Laboratory data

When Li0.9Mo6O17 (calorimetric) is measured, the Debye temperature is 410 K.
When AlSb (F-43m, zincblende, calorimetric, 80 K) is measured, the Debye temperature is 347 K.
When HgSe (F-43m, sphalerite) is measured, the Debye temperature is 137 K.
Researchers measured NH4ZnF3 (effective value at this temperature; heat capacity deviates from T^3 law, calorimetric, 5 K) and found that its Debye temperature is 400 K.
When Ti0.75Nb0.25 (calorimetric) is measured, the Debye temperature is 268 K.
Researchers measured CaF2 (from heat capacity near T = half theta, calorimetric) and found that its Debye temperature is 470 K.
When Pu is measured, the Debye temperature is 150 K.
When V (moderate-temperature value) is measured, the Debye temperature is 390 K.
When CdTe (limit T to 0 K, elastic) is measured, the Debye temperature is 161 K.
Researchers measured Al (Debye function fitted to specific heat over a wide temperature range, calorimetric) and found that its Debye temperature is 396 K.
Researchers measured HgSe (F-43m, zinc blende, diffraction, 298 K) and found that its Debye temperature is 93 K.
Researchers measured Mo0.61C0.39 (η, hexagonal, counted per Mo atom only; nominal composition, calorimetric) and found that its Debye temperature is 536 K.